Values from experiment

In the laboratory, NiTiO3 (ceramic, microwave frequency (GHz)) shows a static permittivity of 17.8.
According to lab measurements, Y2.45Si0.55O5 (film, approximate value) has a static permittivity of 12.
In the laboratory, NdScO3 (polycrystal, perovskite) shows a static permittivity of 27.
According to lab measurements, (Pb(Fe0.6667W0.3333)O3)0.1(Pb0.45Ca0.55(Fe0.5Nb0.5)O3)0.9 (ceramic, microwave frequency) has a static permittivity of 109.4.
According to lab measurements, SrTiO3 (Pm-3m, cubic perovskite, 0 to 10 MHz, 298 K) has a static permittivity of 275.
According to lab measurements, Te (crystalline, at 8 mm and 3.2 cm wavelength, along c) has a static permittivity of 54.
According to lab measurements, CeTiTaO6 (ceramic, at microwave frequency) has a static permittivity of 46.
According to lab measurements, CaNd0.5Nb0.5O3 (ceramic, microwave frequency) has a static permittivity of 25.
In the laboratory, LiNbO3 (constant strain (clamped), in the basal plane) shows a static permittivity of 44.
In the laboratory, Na0.78Bi0.22Nb0.78Mg0.1474Ta0.0726O3 (ceramic) shows a static permittivity of 350.
In the laboratory, Ba3MgTa2O9 (ceramic, complex perovskite, microwave frequency, undoped, sintered 1600 C) shows a static permittivity of 24.
According to lab measurements, Sr0.35Ba0.65(Y0.5Nb0.5)O3 (ceramic, microwave frequency) has a static permittivity of 34.